Reported measurements

In the laboratory, Be (hcp, 298 K) shows a Young's modulus of 290 GPa. According to lab measurements, Ni49Fe29P14B6Si2 (amorphous) has a Young's modulus of 129 GPa. In the laboratory, Ca (fcc) shows a Young's modulus of 23.4 GPa. According to lab measurements, W (fibre, 50-500 um diameter) has a Young's modulus of 413 GPa. According to lab measurements, Mg3Si2O5(OH)4 (chrysotile, natural asbestos, along fibre) has a Young's modulus of 164 GPa. In the laboratory, Al (polycrystal, typical value, >99% purity, 298 K) shows a Young's modulus of 70 GPa. In the laboratory, TiB2 (ceramic, hot pressed, typical value) shows a Young's modulus of 540 GPa. According to lab measurements, Al3Fe has a Young's modulus of 130 GPa. According to lab measurements, W0.95Re0.05 (polycrystal, indentation modulus, unimplanted, 200-300 nm depth) has a Young's modulus of 419 GPa. According to lab measurements, Ti (polycrystal, pure) has a Young's modulus of 107 GPa. According to lab measurements, Cu (polycrystal, rolled and recrystallized, textured, along 45 deg to rolling direction) has a Young's modulus of 123 GPa. In the laboratory, Si (nanobeam, along [110]) shows a Young's modulus of 182 GPa. According to lab measurements, Pd (polycrystal, coarse-grained, 298 K) has a Young's modulus of 132 GPa. According to lab measurements, TiC has a Young's modulus of 420 GPa. According to lab measurements, Al2O3 (bulk material, not whisker) has a Young's modulus of 390 GPa. According to lab measurements, Mg (99+% purity, 293 K) has a Young's modulus of 44.1 GPa. According to lab measurements, SiO2 (α-quartz, along a) has a Young's modulus of 78 GPa. According to lab measurements, C (Fd-3m, diamond, approximate) has a Young's modulus of 1140 GPa. According to lab measurements, SiC (β) has a Young's modulus of 447 GPa. According to lab measurements, BN (cubic, 298 K) has a Young's modulus of 862 GPa. According to lab measurements, Al2O3 (α, commercial continuous fibre, 125 um diameter, along fibre) has a Young's modulus of 460 GPa. According to lab measurements, SiO2 (amorphous, fibre) has a Young's modulus of 72 GPa. According to lab measurements, MoS2 (monolayer, assuming monolayer thickness 0.65 nm, in the basal plane) has a Young's modulus of 270 GPa. According to lab measurements, Be (bulk material, commercial purity, 298 K) has a Young's modulus of 310 GPa. In the laboratory, KBr shows a Young's modulus of 18 GPa. In the laboratory, Al2O3 (along [0001]) shows a Young's modulus of 480 GPa. According to lab measurements, Pd (polycrystal, cast, 291 K) has a Young's modulus of 113 GPa. According to lab measurements, TaB2 (hexagonal) has a Young's modulus of 550 GPa. In the laboratory, SrF2 (cubic) shows a Young's modulus of 84 GPa. In the laboratory, Si3N4 (ceramic, commercial dense grade N400, 293 K) shows a Young's modulus of 275 GPa. According to lab measurements, C (amorphous, film, diamond-like carbon, 375 nm PVD film on Si, density taken as 3.5 g/cm3, uncertainty 95 GPa) has a Young's modulus of 581 GPa. In the laboratory, ZnSe (polycrystal, standard CVD) shows a Young's modulus of 67 GPa.